composition & method & linear thermal expansion coefficient [10⁻⁶/K] \\
\hline
Be (α) & experiment & 11.5 \\
H2O (ice, approximate value, 273 K) & experiment & 50 \\
Ag & experiment & 19.9 \\
FeOOH (goethite, along b, 298 K) & experiment & 11 \\
Be17Ta2 (provisional recommended values, ±10%, 1200 K) & experiment & 17.1 \\
Si3N4 (ceramic, typical of reaction-bonded and hot-pressed, 298 to 1273 K) & experiment & 3.3 \\
Sm2O3 (cubic, mean) & experiment & 8.6 \\
Al5BO9 (ceramic, along c, 777 to 1473 K) & experiment & 6.7 \\
BeO (ceramic, 293 to 1773 K) & experiment & 10.2 \\
LiNbO3 (trigonal, in the basal plane, 298 K) & experiment & 15 \\
Mg0.75Fe1.10Mn0.15SiO4 (olivine, along c, 296 to 1173 K) & experiment & 14.6 \\
LaFe10.488Mn0.912Al1.6 (Fm-3c, polycrystal, NaZn13 type, 5 to 125 K) & experiment & -4.62 \\
Sb (in the basal plane, 273 to 293 K) & experiment & 8.2 \\
RbCl (Fm-3m, rock-salt, 6.809 K) & experiment & 0.0022 \\
Cu (373 K) & experiment & 16.7 \\
LaB6 (mean from 293 K to the range 773-1073 K) & experiment & 6.4 \\
Mg3Si4O10(OH)2 (talc, 293 to 473 K) & experiment & 8 \\
Cr0.264Fe0.736 (well-annealed, provisional values, 293 K) & experiment & 9.4 \\
ZnF2 (in the basal plane, 300 K) & experiment & 8.6 \\
Pu (P21/m, α, mean over phase range, on heating) & experiment & 50 \\
ZrO2 (monoclinic, mean over a temperature range) & experiment & 7 \\
Mg2Al4Si5O18 (ceramic, cordierite, 97% dense, 923 K) & experiment & 2.5 \\
Be (polycrystal, hot isostatically pressed, I-70A grade) & experiment & 11.5 \\
ZrN (293 K) & experiment & 5.7 \\
NaH3(SeO3)2 (mean over range starting at the 194 K transition, along b, 193 to 243 K) & experiment & 74 \\
Nb & experiment & 7.07 \\
KAlSi2O6 (leucite, cubic, 878 to 1093 K) & experiment & 21 \\
ZrO2 (ceramic) & experiment & 9.4 \\
Fe2O3 (R-3c, corundum) & experiment & 12.3 \\
Co (298 to 623 K) & experiment & 14 \\
Au0.059Pt0.941 (composition converted from wt%, 1073 K) & experiment & 11.73 \\
LiAlSi3O8 (β-spodumene solid solution, 298 to 1273 K) & experiment & 0.5 \\